Laboratory data

Experiments find that NbZn3 (Pm-3m, Cu3Au type) has a unit cell of a = 3.932 Å. Experiment gives Se4S2N4(AsF6)2 (243 K) a unit cell of a = 10.358 Å, b = 16.002 Å, c = 9.748 Å. Experiment gives Ca0.91Th0.09F2.18 (Fm-3m, fluorite type) a unit cell of a = 5.54 Å. Experiments find that YAl3(BO3)4 (Yb-doped) has a unit cell of a = 9.295 Å, c = 7.243 Å. Experiments find that La2SnS5 (orthorhombic) has a unit cell of c = 3.96 Å. Experiments find that YBr3 (R-3, BiI3 type) has a unit cell of a = 7.072 Å, c = 19.15 Å. Experiments find that Cu2HgI4 (P42/nmc, tetragonal) has a unit cell of a = 4.29 Å, c = 12.25 Å. Experiment gives Nd1.1Fe4B4 (tetragonal) a unit cell of a = 7.11 Å. Experiment gives Na2BeSi2O6 (chkalovite) a unit cell of a = 21.1 Å, b = 21.1 Å, c = 6.87 Å. Experiment gives FeCl3 (hexagonal, 298 K) a unit cell of a = 6.065 Å. Experiments find that Rb3Pt(CN)4(H(SO4)2)0.46(H2O) (triclinic) has a unit cell of a = 5.652 Å, b = 9.372 Å, c = 13.762 Å. Experiments find that NaTaO3 (powder, orthorhombic perovskite, Cmcm, 773 K) has a unit cell of a = 7.834 Å, b = 7.848 Å, c = 7.855 Å. Experiments find that Cu2.5Ta4O12 (Pm-3, polycrystal, A-site-deficient perovskite, cubic, rapidly cooled from 1025 C, oxygen content 12+delta) has a unit cell of a = 7.527 Å. Experiment gives MoS2 (hP6) a unit cell of a = 3.16 Å. Experiment gives Na3Bi (P63/mmc, Na3As type) a unit cell of a = 5.459 Å, c = 9.674 Å. Experiment gives NbB2 (hexagonal) a unit cell of a = 3.102 Å, c = 3.285 Å.